Measured properties

CaWO4 (I41/a, at 656.3 nm, scheelite, in the basal plane) by measurement -> refractive index 1.9